Experimental results

- GaAs (Si-doped): band gap (experimental) 1.44 eV
- Si (indirect, extrapolated to 0 K, Varshni fit, 0 K): band gap (experimental) 1.17 eV
- SnS2 (n-type): band gap (experimental) 2.08 eV
- Se (amorphous): band gap (experimental) 2.3 eV
- BiOCl (P4/nmm, tetragonal): band gap (experimental) 3.2 eV
- CdTe (film, approximate, absorber layer in CdS/CdTe solar cell, photoluminescence peak): band gap (experimental) 1.5 eV
- AlAs (extrapolated to 0 K, Varshni fit, 0 K): band gap (experimental) 2.24 eV
- Gd2O3 (film, electron-beam evaporated, XPS): band gap (experimental) 5.4 eV
- EuO (Fm-3m, rocksalt, 298 K): band gap (experimental) 1.12 eV
- NaTaO3 (powder, perovskite, solid-state synthesis at 850 °C): band gap (experimental) 4.0 eV
- I (approximate): band gap (experimental) 1.3 eV
- InN (F-43m, film, zincblende, zero-density gap, corrected for band filling and calculated band-gap renormalization, spectroscopic ellipsometry, 298 K): band gap (experimental) 0.59 eV